When C (diamond, acceptor, effective-mass-like, for B) is measured, the defect level above the valence band is 0.368 eV.
Researchers measured Si (+/0 transition, 3 MeV proton irradiated, for divacancy) and found that its defect level above the valence band is 0.173 eV.
Researchers measured Si (substitutional, for Ni) and found that its defect level above the valence band is 0.17 eV.
Researchers measured Si (for Sm) and found that its defect level above the valence band is 0.04 eV.
When Si (donor, interstitial Fe, substitutional In, for In-Fe pair) is measured, the defect level above the valence band is 0.16 eV.
Researchers measured GaAs (acceptor, second of two levels, for Ag) and found that its defect level above the valence band is 0.238 eV.
Researchers measured GaP (deep acceptor, thermal activation energy of hole concentration, p-type, for Fe) and found that its defect level above the valence band is 0.7 eV.
Researchers measured Si (interstitial boron, radiation induced, for B) and found that its defect level above the valence band is 0.43 eV.
When GaAs (acceptor (-/0), substitutional on cation site, for Cr) is measured, the defect level above the valence band is 0.74 eV.
Researchers measured Si (double acceptor, second ionisation level, for Ni) and found that its defect level above the valence band is 0.7 eV.
Researchers measured Ge (lowest acceptor level, substitutional Au, for Au) and found that its defect level above the valence band is 0.15 eV.
When Ge (acceptor, 0/-, substitutional, probably lowered by junction field, for Au) is measured, the defect level above the valence band is 0.135 eV.
Researchers measured Si (bistable, for Co-H complex) and found that its defect level above the valence band is 0.22 eV.
Researchers measured Si (hole emission, two-hole process V++/V0, negative-U, for vacancy) and found that its defect level above the valence band is 0.13 eV.
When Si (bistable defect, for Au-Ni pair) is measured, the defect level above the valence band is 0.35 eV.
Researchers measured Ge (first acceptor level, for Au) and found that its defect level above the valence band is 0.15 eV.
Researchers measured ZnSiAs2 (I-42d, acceptor, 2% Se, for Se, 77 to 300 K) and found that its defect level above the valence band is 0.043 eV.
When GaP (deep acceptor, Fe on Ga site, 5E ground state of Fe- (3d6), for Fe) is measured, the defect level above the valence band is 0.87 eV.
When InP (deep acceptor, Fe3+/Fe2+ (5E ground state), In site, approximate optical onset, for Fe) is measured, the defect level above the valence band is 0.75 eV.
Researchers measured Si (donor (+/0), for interstitial iron-substitutional boron pair) and found that its defect level above the valence band is 0.1 eV.
When GaAs0.97N0.03 (film, electron trap, approximate, strained layer on GaAs, for N dimer on As site) is measured, the defect level above the valence band is 0.8 eV.
When Si (acceptor, (0/-), activation enthalpy, for NiH3 complex) is measured, the defect level above the valence band is 0.46 eV.
When GaAs (acceptor, at acceptor concentration 1.5e17 cm-3, for Zn) is measured, the defect level above the valence band is 0.018 eV.
When Ge (diamond, acceptor, for B) is measured, the defect level above the valence band is 0.0104 eV.
When Si (for V) is measured, the defect level above the valence band is 0.4 eV.
When CdTe (film, acceptor, V_Cd-Cl_Te, CdCl2 and Cu treated polycrystalline film in cell, for Cd vacancy-Cl complex (A-center)) is measured, the defect level above the valence band is 0.14 eV.
When Ge (acceptor, ionisation energy, for Al) is measured, the defect level above the valence band is 0.0104 eV.
When Ge (first acceptor, 0/-, substitutional, for Ag) is measured, the defect level above the valence band is 0.13 eV.
Researchers measured InP (film, hole trap, apparent activation energy at 5x10^4 V/cm, lowered by field, for Rh) and found that its defect level above the valence band is 0.73 eV.
When GaN (acceptor, on N site, for C) is measured, the defect level above the valence band is 0.89 eV.
Researchers measured GaAs (acceptor, optical ionization energy, for Co) and found that its defect level above the valence band is 0.14 eV.
Researchers measured Si (electron-irradiated, for vacancy) and found that its defect level above the valence band is 0.13 eV.